formula & method & refractive index \\
\hline
AlAsO4 (at 589 nm, alarsite, along c) & experiment & 1.608 \\
PbF2 (film, visible) & experiment & 1.78 \\
ZnS (at 193 nm, hexagonal, 298 K) & experiment & 2 \\
InAs (at 28570 nm) & experiment & 3.182 \\
KAlSi3O8 (C2/m, orthoclase, average index) & experiment & 1.525 \\
KMgCl3(H2O)6 (at 589 nm, carnallite) & experiment & 1.475 \\
CdS (at 510 nm) & experiment & 2.5 \\
Ca2(UO2)(CO3)3(H2O)11 (Pba2, at 589 nm, liebigite, middle principal value) & experiment & 1.502 \\
CuI (F-43m, at 670.8 nm, marshite, natural crystal, Li line) & experiment & 2.313 \\
Mg3B2O6 (at 589 nm, kotoite, greatest principal value) & experiment & 1.673 \\
CdCr2Se4 (Fd-3m, spinel, 298 K) & experiment & 3.02 \\
Na0.408Ca0.592Al1.592Si2.408O8 (at 589 nm, low plagioclase (labradorite), least principal value) & experiment & 1.5582 \\
Rb2TeCl6 (Fm-3m, at 589 nm, K2PtCl6 type) & experiment & 1.867 \\
NaCa3(UO2)(CO3)3(SO4)F(H2O)10 (at 589 nm, schröckingerite, greatest principal value) & experiment & 1.538 \\
Ca0.6Fe1.4Si2O6 (at 589 nm, clinopyroxene, greatest principal value) & experiment & 1.769 \\
NiSO4(H2O)6 (at 656 nm, tetragonal, relative to air, in the basal plane) & experiment & 1.5078 \\